| compound | Seebeck coefficient [μV/K], experimental |
|---|---|
| K8Ge44 (polycrystal, type I clathrate, just above room temperature, n-type poor metal, hot-pressed pellet 83% dense) | -80 |